composition & method & superconducting temperature [K] \\
\hline
ScMo6S8 (hR15) & experiment & 3.6 \\
Ba2Ca3Cu4O10 (0234, highest reported, nominal oxygen content) & experiment & 105 \\
Ir0.265O0.035Ti0.65 (E9_3) & experiment & 2.3 \\
Hg0.9S0.1Ba2CuO4.2 (polycrystal, Hg-1201, onset, broad transition, as-prepared, nominal composition, excess oxygen undetermined) & experiment & 41 \\
TiN (Fm-3m, B1) & experiment & 5.49 \\
UNi2Al3 (hexagonal) & experiment & 1 \\
YBa2Cu3O6.9 (optimally doped) & experiment & 90 \\
Ir3Th7 (D10_2) & experiment & 1.52 \\
FeSe (PbO-type) & experiment & 8 \\
Nb3Ge (Pm-3n, A-15, approximate) & experiment & 23 \\
ZrN (Fm-3m, B1, NaCl type) & experiment & 10.7 \\
As0.5InTe0.5 & experiment & 0.62 \\
Tl2Ba2CuO6 (Tl-2201, oxygen content nominal) & experiment & 90 \\
CaAlSi (annealed at 750 C with Ca) & experiment & 7.3 \\
Bi2Sr2CaCu2O8 (2212, oxygen content 8+delta) & experiment & 80 \\
Al & experiment & 1.181 \\
Nb0.203Mo0.282Ru0.336Rh0.076Pd0.103 (P63/mmc, hcp) & experiment & 6.1 \\
YBa2(Cu0.98Ni0.02)4O8 (ceramic, 124 phase, diamagnetic onset, nominal composition) & experiment & 66 \\
Mo3Si (Pm-3n, A15) & experiment & 1.7 \\
La4Bi3 (I-43d, anti-Th3P4 type, La-rich) & experiment & 0.17 \\
YBa2Cu3O7 (film, zero resistance, post-annealed at 850 C in oxygen, on MgO (100)) & experiment & 91 \\
Pb (crystalline bulk element, uncharged) & experiment & 7.2 \\
Ba0.63K0.37BiO3 (perovskite) & experiment & 29.8 \\
La1.8Sr0.2CuO4 (polycrystal, approximate) & experiment & 32 \\